Task: give the experimental result for Co.
Answer: magnetic anisotropy constant 0.5 MJ/m³